Experimental results

Experiment gives TlSb4.36As0.64S8 (P21/c, at 640 nm, parapierrotite, R1, lower polarised reflectance) a reflectance of 27.3 %.
Experiments find that Ge (at 424 nm, etched surface, near-normal incidence, 300 K) has a reflectance of 45 %.